- NbN0.98 (Fm-3m, B1 (NaCl)): unit cell (measured) a = 4.391 Å
- Mg9(SiO4)4(OH)2 (hydroxyl-clinohumite, P21/b setting, monoclinic angle alpha 100.6 deg): unit cell (measured) a = 4.747 Å, b = 10.284 Å, c = 13.695 Å
- GdFeTiO5: unit cell (measured) a = 7.43 Å, b = 8.65 Å, c = 5.82 Å
- SiO2 (P42/nbc, melanophlogite, tetragonal supercell): unit cell (measured) a = 26.82 Å, c = 13.37 Å
- BaCO3 (aragonite type): unit cell (measured) a = 5.3 Å, b = 8.8 Å
- Pb3Sb2S6 (orthorhombic): unit cell (measured) c = 4.1 Å
- LiNd(PO3)4 (monoclinic): unit cell (measured) a = 16.408 Å, b = 7.035 Å, c = 9.726 Å
- In3Se4 (layered rhombohedral): unit cell (measured) a = 3.964 Å, c = 39.59 Å
- ZnGa2Te4 (defect chalcopyrite, structure type marked uncertain, 298 K): unit cell (measured) a = 5.937 Å, c = 11.87 Å
- FeWO4 (MgWO4 type): unit cell (measured) a = 4.71 Å, b = 5.69 Å, c = 4.95 Å
- Ba5B2Al4Si32N52 (triclinic): unit cell (measured) a = 9.788 Å, b = 9.792 Å, c = 12.723 Å
- YFeO3 (orthorhombic, 298 K): unit cell (measured) a = 5.28 Å, b = 5.59 Å, c = 7.6 Å
- Ba2LaNbO6 (Fm-3m, cubic): unit cell (measured) a = 8.592 Å
- Cr3Ga4 (Fe3Ga4 type, monoclinic): unit cell (measured) a = 10.135 Å, b = 7.845 Å, c = 7.986 Å
- KVO3 (powder, orthorhombic): unit cell (measured) a = 5.7 Å, b = 10.82 Å, c = 5.22 Å
- BN (r-BN, 298 K): unit cell (measured) a = 2.504 Å, c = 10 Å